Values from experiment

Gd (polycrystal, 298 K) | measured | Young's modulus 56.5 GPa
B4C (ceramic) | measured | Young's modulus 446.4 GPa
TiN (film, PVD film 3.3 um thick on tool steel, isotropic layer model) | measured | Young's modulus 359.2 GPa
MoS2 (film, suspended bilayer, in the basal plane) | measured | Young's modulus 200 GPa
Ge (Fd-3m, diamond, along [100], 300 K) | measured | Young's modulus 103 GPa
B (fiber, tensile) | measured | Young's modulus 400 GPa
SiC (whisker, along its length) | measured | Young's modulus 483 GPa
AlN (1273 K) | measured | Young's modulus 317 GPa
SiC (α, whisker, tensile modulus along whisker axis) | measured | Young's modulus 483 GPa
Hf0.44Zr0.44Ti0.12CoSb0.8Sn0.2 (F-43m, polycrystal, half-Heusler, p-type, nanograined, hot-pressed) | measured | Young's modulus 221 GPa
SiC (ceramic, α) | measured | Young's modulus 414 GPa
TiFe1.33Sb (polycrystal) | measured | Young's modulus 194.4 GPa